composition	resistivity (measured) [μΩ cm]
Co (film, electrodeposited from sulfate solution, 293 K)	8.7
Al0.0232Cu0.9768 (300 K)	4.7
Pu (γ, 573 K)	110
C (graphite, in the basal plane, 293 K)	50
In (293 K)	8.8
Cu (oxygen-free copper, 99.92% min)	1.7
NbN0.869 (46.5 at.% N, nitrided wire)	91
Sn (298 K)	11
Al (after 10% elongation at room temperature, 293 K)	2.6
NaPd3O4 (ceramic, sintered, 300 K)	2000
MoB2 (hexagonal)	45
Eu (298 K)	91
Pr (298 K)	68
Sb (rhombohedral, 273 K)	39
Cu0.882Ni0.118 (nominal composition, converted from wt%)	15
Ni (polycrystal, 99.98% pure, annealed wire, 295.2 K)	7.2
Na (solid at melting point, 370.9 K)	6.6
Tm (293 K)	70
Au (bulk, 300 K)	2.2
V2O3 (high-temperature metallic phase, along a, 273 K)	630
Bi (rhombohedral, 273 K)	106
Ga (77 K)	2.8
Cu (polycrystal, IACS standard value, annealed 99.90% Cu, 293 K)	1.7
Sn (conductivity, 298 K)	11